Measured properties

Experiments find that InSb (low concentration limit, for Au, 413 to 783 K) has a diffusion prefactor D0 of 0.0007 cm²/s. Experiment gives PbO (polycrystal, β, in air, for Pb, 473 to 733 K) a diffusion prefactor D0 of 1.6e-11 cm²/s. Experiments find that Si (for As) has a diffusion prefactor D0 of 280 cm²/s. Experiment gives Pr (Im-3m, polycrystal, bcc, for Zn, 1095 to 1195 K) a diffusion prefactor D0 of 0.63 cm²/s. Experiments find that Pt (14.9 at.% Ni alloy, for Ni, 1316 to 1674 K) has a diffusion prefactor D0 of 0.00079 cm²/s. Experiment gives Pr (polycrystal, α, for Zn, 876 to 1040 K) a diffusion prefactor D0 of 0.18 cm²/s. Experiments find that Fe0.981V0.019 (for Cr) has a diffusion prefactor D0 of 2 cm²/s. Experiments find that Si (for H) has a diffusion prefactor D0 of 0.0096 cm²/s.